Laboratory data

formula & method & longitudinal speed of sound [km/s] \\
\hline
Pb & experiment & 2.07 \\
BeO (P63mc, wurtzite, Hill average from single-crystal constants, 298 K) & experiment & 12.391 \\
GaAs (cubic) & experiment & 5.2 \\
ZnS (cubic, along [110], 300 K) & experiment & 5.54 \\